Reported measurements

composition & method & unit cell \\
\hline
NiSbS (P213, ullmannite) & experiment & a = 5.89 Å \\
EuTi2O4 (powder, K2NiF4 type, orthorhombically distorted) & experiment & a = 3.95 Å, b = 3.97 Å, c = 12.75 Å \\
NaNbO3 (pseudocubic, pseudocubic subcell, 298 K) & experiment & a = 3.89 Å \\
EuCl2 (PbCl2 type) & experiment & a = 8.96 Å, b = 7.53 Å, c = 4.51 Å \\
CaBe2P2O8 (hurlbutite, P21/a setting) & experiment & a = 8.31 Å, b = 8.79 Å, c = 7.8 Å \\
Fe4N & experiment & a = 3.8 Å \\
Ag2BaGeSe4 (orthorhombic) & experiment & b = 7.32 Å \\
Nb0.255Rh0.745 (Pm-3m, L1_2 (AuCu3 type)) & experiment & a = 3.86 Å \\
CsNiBr3 (hexagonal, cell with a = 7.50 A) & experiment & c = 6.24 Å \\
CsCl0.5Br0.5 (Pm-3m, CsCl type, 298 K) & experiment & a = 4.21 Å \\
CuAlO2 (delafossite) & experiment & a = 2.86 Å \\
PbCr2S4 (hexagonal) & experiment & a = 21.41 Å \\
Cu6Sn5 (monoclinic) & experiment & a = 11.03 Å, b = 7.29 Å, c = 9.83 Å \\
BaFe2F7 (BaMnFeF7 type) & experiment & a = 5.47 Å, b = 10.93 Å, c = 9.1 Å \\
Ba3Cu1.6Mn0.4Fe24O41 (P63/mmc, ceramic, Z-type hexaferrite, 298 K) & experiment & a = 5.87 Å, c = 52.16 Å \\
TbCl3(H2O)6 (monoclinic) & experiment & a = 7.92 Å, b = 6.52 Å, c = 9.65 Å \\